Experimental results

## NiSi (film, at 590.4 nm, polycrystalline film)
Measured results
extinction coefficient: 2.724

## Ni2Si (film, at 590.4 nm, polycrystalline film)
Measured results
extinction coefficient: 2.36

## Mo (film, at 633 nm, sputtered 300 nm film)
Measured results
extinction coefficient: 3.84

## Ge (at 400 nm)
Measured results
extinction coefficient: 2.34

## Ag (at 589 nm)
Measured results
extinction coefficient: 3.65

## InP (at 310 nm, 300 K)
Measured results
extinction coefficient: 1.761

## Ni (at 635.8 nm)
Measured results
extinction coefficient: 3.74

## GaAs (at 82.66 nm)
Measured results
extinction coefficient: 0.41

## Pt (at 10600 nm, 298 K)
Measured results
extinction coefficient: 39.6

## Cu (film, at 10250 nm, evaporated)
Measured results
extinction coefficient: 60.6

## SiO2 (at 8000 nm, quartz, in the basal plane)
Measured results
extinction coefficient: 0.13825

## Mo (at 10300 nm, 298 K)
Measured results
extinction coefficient: 58.4

## Ta (at 589 nm)
Measured results
extinction coefficient: 2.16

## Ag (at 488 nm)
Measured results
extinction coefficient: 2.8

## Al (at 600 nm, 298 K)
Measured results
extinction coefficient: 6.9256

## Au (at 589 nm, electrolytic)
Measured results
extinction coefficient: 2.83